- YBa2Cu3O7 (film, onset, c-axis oriented film on YSZ, oxygen content not determined): superconducting temperature (experimental) 94 K